Task: give the experimental result for UCu2Ge2 (I4/mmm, ThCr2Si2 type, for U-Cu).
Answer: bond length 3.266 Å

Task: give the experimental result for Fe (bcc, for Fe-Fe, 298 K).
Answer: bond length 2.478 Å